Reported measurements

formula	superconducting temperature (measured) [K]
Bi2Sr2Ca2Cu3O10 (oxygen excess delta, optimum Tc)	110
Nb0.974O0.026 (oxygen in solid solution)	7.04
Ga (amorphous, strongly disordered)	8.4
Sr2YRuO6 (Cu-doped, onset, approximate)	49
La1.8Sr0.2Cu0.98Zn0.02O4 (onset, oxygen content 4-y)	19
YBa2Cu2.82Ga0.18O6.94 (tetragonal 1-2-3, onset)	85
URu2Si2 (I4/mmm)	1.5
Tl0.5Pb0.5Sr2Ca2Cu3O9 (P4/mmm, Tl-1223, highest reported)	122